- Np (Pnma, α, orthorhombic, 293 K): density (measured) 20 g/cm³
- Th3N4 (hexagonal): density (measured) 11 g/cm³
- As2S3 (orpiment): density (measured) 3.5 g/cm³
- CaSO4(H2O)2 (monoclinic, 293 K): density (measured) 2.3 g/cm³
- Na2WO4(H2O)2: density (measured) 3.5 g/cm³
- Zn4Si2O7(OH)2(H2O) (hemimorphite, specific gravity): density (measured) 3.5 g/cm³
- B4C (R-3m, powder, X-ray density, 293 K): density (measured) 2.5 g/cm³
- NaBe(OH)Si3O7 (epididymite, given as specific gravity): density (measured) 2.5 g/cm³
- NiSbS (P213, ullmannite, calculated from unit cell): density (measured) 6.8 g/cm³
- U (α, orthorhombic, 298 K): density (measured) 19 g/cm³
- MgGeP2 (F-43m, sphalerite, 298 K): density (measured) 2.9 g/cm³
- Y2O3 (polycrystal, Raytran yttria): density (measured) 5 g/cm³
- Li (Im-3m, bcc, 78 K): density (measured) 0.54 g/cm³
- Se (β-Se8): density (measured) 4.4 g/cm³
- CaMg4Al5B3Si6O27(OH)4 (R3m, uvite (tourmaline), 298 K): density (measured) 3.1 g/cm³
- Al2SiO5 (kyanite, specific gravity): density (measured) 3.6 g/cm³
- AuAl2 (fcc, X-ray density from lattice constant): density (measured) 7.7 g/cm³
- AgBr (Fm-3m, bromargyrite, rock salt, 299 K): density (measured) 6.5 g/cm³
- Ti (298 K): density (measured) 4.5 g/cm³
- Al (polycrystal, >99.5% pure, annealed, 298 K): density (measured) 2.7 g/cm³
- CoSeO3(H2O)2 (cobaltomenite): density (measured) 3.4 g/cm³
- Ni (purity above 98%): density (measured) 8.9 g/cm³
- TiO2 (P42/mnm, powder, rutile, typical pigment grade): density (measured) 4.2 g/cm³
- LiNbO3: density (measured) 4.6 g/cm³